Cs2AgTlBr6
Band gap: 0.95 eV

CsYSiS4
Band gap: 3.8 eV